Values from experiment

## La0.5Na0.5Mg0.5W0.5O3 (ceramic, microwave frequency)
Measured results
static permittivity: 21

## CdTe
Measured results
static permittivity: 10.36

## CdS (P63mc, wurtzite, in the basal plane)
Measured results
static permittivity: 8.47

## LiGaO2 (orthorhombic, point group mm2, unclamped (constant stress), along a)
Measured results
static permittivity: 7.18

## LiNbO3 (small AC field, along a, 298 K)
Measured results
static permittivity: 84

## EuTiNbO6 (ceramic, at 5.3 GHz)
Measured results
static permittivity: 32

## Al6Si2O13 (ceramic, at 1 MHz, weak field, 298 K)
Measured results
static permittivity: 6.5

## CsH2AsO4 (tetragonal, along a)
Measured results
static permittivity: 58

## TeO2 (P41212, paratellurite, unclamped, along c)
Measured results
static permittivity: 24.7

## TiO2 (P42/mnm, film, rutile, ALD film 20 nm thick, RuO2 electrode capacitor)
Measured results
static permittivity: 140

## LaAlO3 (microwave, isotropic)
Measured results
static permittivity: 23.4

## Mg1.975Mn0.025SiO4 (ceramic, microwave frequency)
Measured results
static permittivity: 6.71

## H2O (P63/mmc, ice Ih, 233 K)
Measured results
static permittivity: 101.9

## CaCO3 (calcite, Iceland spar, in the basal plane)
Measured results
static permittivity: 8.5

## Al2O3 (ceramic, microwave substrate ceramic)
Measured results
static permittivity: 9.8

## Ba(NO2)2(H2O) (hexagonal, unclamped, along c)
Measured results
static permittivity: 6.78

## Ba3CoNb2O9 (ceramic, 1:2 ordered hexagonal perovskite, at microwave frequency, sintered below 1400 C)
Measured results
static permittivity: 32

## (CaTiO3)0.4(Li0.5Nd0.5TiO3)0.5(Dy0.3333Nd0.3333TiO3)0.1 (ceramic, microwave frequency)
Measured results
static permittivity: 103

## Ag3AsS3 (proustite, constant stress, along a)
Measured results
static permittivity: 21.5

## TlCl (Pm-3m, CsCl type (B2), at 0.5-1 MHz)
Measured results
static permittivity: 32

## VO2 (monoclinic, semiconducting phase, below the metal-semiconductor transition, along perpendicular to a, 298 K)
Measured results
static permittivity: 39

## ZnS (hexagonal 6 mm, along c, 298 K)
Measured results
static permittivity: 8.7

## PbCd0.25Mn0.25Ta0.5O3 (ceramic, pyrochlore type, pseudocubic, at 200 kHz, 298 K)
Measured results
static permittivity: 220

## Eu2BaCu0.5Zn0.5O5 (ceramic, microwave frequency)
Measured results
static permittivity: 17.9